Values from experiment

Measurements on CaCO3 (aragonite, 298 K) yield a heat capacity of 82 J/(mol K).

By experiment, one obtains for SrF2 (polycrystal, cast) a heat capacity of 69.9 J/(mol K).

Measurements on CaF2 (Fm-3m, fluorite, 273 K) yield a heat capacity of 64.8 J/(mol K).

Measurements on Ni0.889Cr0.111 (90 Ni, 10 Cr, taken as weight percent, 293 K) yield a heat capacity of 25.7 J/(mol K).

By experiment, one obtains for Ir (fcc, 273 K) a heat capacity of 24.68 J/(mol K).

Measurements on HgO (298.15 K) yield a heat capacity of 45.79 J/(mol K).

By experiment, one obtains for Ca (Fm-3m, alpha, fcc, 298.15 K) a heat capacity of 25.929 J/(mol K).

By experiment, one obtains for Na (298 K) a heat capacity of 28.12 J/(mol K).

By experiment, one obtains for Rh (face-centered cubic, 298 K) a heat capacity of 24.7 J/(mol K).

Measurements on Na2O (298.15 K) yield a heat capacity of 71.43 J/(mol K).

By experiment, one obtains for Be2C (300 K) a heat capacity of 43.35 J/(mol K).

Measurements on Si (99.2% Si, 273 K) yield a heat capacity of 18.77 J/(mol K).

Measurements on Cu (standard conditions) yield a heat capacity of 24.2 J/(mol K).

Measurements on AlCl3(H2O)6 (298.15 K) yield a heat capacity of 296.3 J/(mol K).

Measurements on MgCO3 (R-3c, magnesite, 298 K) yield a heat capacity of 76.1 J/(mol K).

Measurements on Sb2Te3 (298 K) yield a heat capacity of 128.8 J/(mol K).